Experiments find that Si (for S) has a defect level below the conduction band of 0.59 eV.
Experiment gives Ge (donor, for Se) a defect level below the conduction band of 0.3 eV.
Experiment gives Si (acceptor, (0/-), A-centre, for vacancy-oxygen pair) a defect level below the conduction band of 0.17 eV.
Experiments find that GaN (P63mc, wurtzite, donor, N site, for Mg) has a defect level below the conduction band of 0.6 eV.
Experiments find that CdTe (donor, extrapolated to infinite dilution, for Cl) has a defect level below the conduction band of 0.014 eV.
Experiment gives Si (acceptor (-/0), CH1AB configuration, DLTS activation energy, for CH complex) a defect level below the conduction band of 0.5 eV.
Experiment gives Si (donor, thermal ionisation energy, for P) a defect level below the conduction band of 0.044 eV.
Experiments find that SiC (film, 4H, donor, hexagonal site, CVD film, net doping 1.5e14 cm-3, for N) has a defect level below the conduction band of 0.054 eV.